{"formula": "Zn0.5Ni0.5Fe2O4", "source": "measured", "Curie temperature [K]": 543}
{"formula": "CoFe2O4", "source": "measured", "Curie temperature [K]": 769}
{"formula": "Eu6C60 (polycrystal, bcc)", "source": "measured", "Curie temperature [K]": 14}
{"formula": "Y2Co7B3", "source": "measured", "Curie temperature [K]": 310}
{"formula": "NdFe4Sb12", "source": "measured", "Curie temperature [K]": 16}
{"formula": "MnTa4S8 (2H-type intercalate, approximate)", "source": "measured", "Curie temperature [K]": 80}
{"formula": "LaFe11Co0.8Si1.2 (melt-spun)", "source": "measured", "Curie temperature [K]": 290}
{"formula": "MnAs0.9Sb0.1", "source": "measured", "Curie temperature [K]": 280}
{"formula": "Y2Fe14B", "source": "measured", "Curie temperature [K]": 558}
{"formula": "SrFe2Cr10O19", "source": "measured", "Curie temperature [K]": 175}
{"formula": "Pr0.65Sr0.33Ca0.02MnO3 (Pnma, polycrystal, orthorhombic perovskite, in 0.05 T)", "source": "measured", "Curie temperature [K]": 273}
{"formula": "Fe0.568Ni0.432", "source": "measured", "Curie temperature [K]": 713}
{"formula": "MnFe2O4 (Fd-3m, film, spinel, conventional pulsed laser deposition, inversion 20%)", "source": "measured", "Curie temperature [K]": 543}
{"formula": "Fe7S8", "source": "measured", "Curie temperature [K]": 593}
{"formula": "Nd3Ni13B2", "source": "measured", "Curie temperature [K]": 12}
{"formula": "Y2Fe17N2.6", "source": "measured", "Curie temperature [K]": 694}